Measured properties

In the laboratory, Cu2GeCr4Se9 (tetragonal) shows a unit cell of a = 12.04 Å, c = 9.18 Å. In the laboratory, Cs2SnP2Se6 (monoclinic) shows a unit cell of a = 10.12 Å, b = 12.79 Å, c = 11.08 Å. In the laboratory, Bi4Ti3O12 (orthorhombic, 298 K) shows a unit cell of a = 5.41 Å, b = 5.45 Å, c = 32.83 Å. According to lab measurements, Cr0.33Mo0.67O2 (P42/mnm, rutile) has a unit cell of a = 4.7 Å, c = 2.89 Å. In the laboratory, NdSeF (P4/nmm, PbFCl type) shows a unit cell of a = 4.02 Å. According to lab measurements, HoCr2Al20 (Fd-3m, CeCr2Al20 type) has a unit cell of a = 14.39 Å. According to lab measurements, Rb2NaTmCl6 (tetragonal elpasolite) has a unit cell of a = 10.54 Å, c = 10.6 Å. In the laboratory, FeAl2(PO4)2(OH)2(H2O)7 (vauxite) shows a unit cell of a = 9.09 Å, b = 11.57 Å, c = 6.15 Å. In the laboratory, Pd16S7 (I-43m, cubic) shows a unit cell of a = 8.93 Å. According to lab measurements, ScFeZn2O5 (P63/mmc, (1,2)-type) has a unit cell of a = 3.28 Å, c = 22.51 Å. According to lab measurements, TlPbAs3S6 (synthetic) has a unit cell of a = 47.39 Å, b = 15.46 Å, c = 5.84 Å. According to lab measurements, Pa (β, bcc) has a unit cell of a = 3.81 Å. In the laboratory, AlP (zincblende) shows a unit cell of a = 5.46 Å. According to lab measurements, ZnPt (P4/mmm, L1_0 (AuCu type)) has a unit cell of a = 4.04 Å, c = 3.5 Å. In the laboratory, K2MnF4 (I4/mmm, powder, K2NiF4 type, tetragonal) shows a unit cell of a = 4.19 Å, c = 13.2 Å. According to lab measurements, MgNd6Ge2S14 (hexagonal) has a unit cell of a = 10.07 Å, c = 5.8 Å.